FeCl3 (against stainless steel source at room temperature, for Fe, 298 K) was studied experimentally, and its isomer shift equals 0.45 mm/s. As measured, Fe0.707Ni0.293 (against alpha-Fe, first of two subspectra, for Fe) is found to have an isomer shift of -0.029 mm/s. As measured, ZnS (absorber, relative to 67Ga/ZnO source at 4.2 K, for Zn, 4.2 K) is found to have an isomer shift of 0.054 mm/s. As measured, YTe (against ZnTe source, for Te, 77 K) is found to have an isomer shift of 0.5 mm/s. As measured, ZnFeF5(H2O)7 (Fe3+ in FeF5(OH2) octahedra, relative to metallic iron at RT, for Fe, 297 K) is found to have an isomer shift of 0.41 mm/s. EuSO4 (153Eu 103-keV transition, relative to Eu2O3, for Eu, 4.2 K) was studied experimentally, and its isomer shift equals 18 mm/s. As measured, Co2SnV (relative to BaSnO3 source at 4.2 K, for Sn, 4.2 K) is found to have an isomer shift of 1.4 mm/s. As measured, Np3O8 (relative to NpO2; Np(V) compound, first of two sites, for Np, 4.2 K) is found to have an isomer shift of -24 mm/s.